| Material | Band gap (eV) |
|---|---|
| Se (hexagonal) | 1.8 |
| Cd4SiSe6 | 1.95 |